Experimental results

Measurements on Na2(AlSi5O12)2(H2O)6 (mordenite) yield a density of 2.1 g/cm³.